Experiments find that Cu1.80Fe0.05S ((FCC)2, metastable, coexisting with other modifications, 298 K) has a unit cell of a = 5.649 Å.